## VSi2 (hexagonal)
Measured results
density: 4.7 g/cm³

## CuI (F-43m, marshite, γ, sphalerite type)
Measured results
density: 5.68 g/cm³

## NaBr (298 K)
Measured results
density: 3.21 g/cm³

## CdS (greenockite, 298 K)
Measured results
density: 4.824 g/cm³

## NiFe2O4 (Fd-3m, trevorite)
Measured results
density: 5.33 g/cm³

## Eu3O4Br (orthorhombic)
Measured results
density: 6.8 g/cm³

## NH4MnO4 (283 K)
Measured results
density: 2.208 g/cm³

## Bi (cast, given as specific gravity)
Measured results
density: 9.78 g/cm³